Values from experiment

Pd2MnIn (second kind ordering) | measured | magnetic order antiferromagnetic
SrVO2H (P4/mmm) | measured | magnetic order antiferromagnetic
V2O3 (C2/c, monoclinic, low-temperature semiconducting phase) | measured | magnetic order antiferromagnetic
HoMo6S8 (Chevrel phase, reentrant superconductor, ferromagnetic below about 0.65 K) | measured | magnetic order ferromagnetic